## Al0.9877Cu0.0123 (polycrystal, for Zn, 714 to 872 K)
Experimental results
activation energy of diffusion: 120 kJ/mol

## Th (Fm-3m, α, fcc, infinite dilution, for H)
Experimental results
activation energy of diffusion: 41 kJ/mol